| composition | pressure derivative of the bulk modulus, experimental |
|---|---|
| LiCl | 5.63 |
| Ag (Fm-3m, polycrystal, fcc) | 6.1 |
| CsBr (Pm-3m, CsCl structure, Murnaghan fit to 45 kbar) | 5.32 |
| Au (Vinet fit, 300 K) | 5.9 |
| NaCl (Fm-3m, NaCl structure, 300 K) | 5.38 |
| AlH3 (298 K) | 3.3 |
| MgSiO3 (majorite, 300 K) | 5.8 |
| GdSr2RuCu2O8 (P4/mmm, powder, tetragonal, Birch-Murnaghan fit to 32 GPa) | 8.5 |
| InP (F-43m, zincblende) | 4 |
| MgO (77.4 K) | 4.769 |
| Mg2SiO4 (Fd-3m, ringwoodite, hydrous with 2.30 wt% H2O) | 4.37 |
| TlCl | 5.3 |
| PbTe (Fm-3m, NaCl-type, adiabatic, 298 K) | 5.171 |
| Mg0.058Fe0.942O (Fm-3m, B1, isothermal, third-order Birch-Murnaghan fit with prior 3.8 ± 0.3, 300 K) | 3.79 |
| NH3 (solid, solid, extrapolated from 3-56 GPa data, 298 K) | 5.29 |
| GaP (F-43m, zincblende) | 4.5 |